Values from experiment

composition & method & piezoelectric coefficient d15 [pC/N] \\
\hline
Pb(Zn0.3333Nb0.6667)0.92Ti0.08O3 ([001]-poled, multidomain, effective 4mm symmetry, 298 K) & experiment & 158 \\
Bi4Ti3O12 (ceramic, bismuth layer (Aurivillius), approximate, 298 K) & experiment & 16 \\
PbTiO3 & experiment & 53 \\
LiIO3 (α) & experiment & 55.5 \\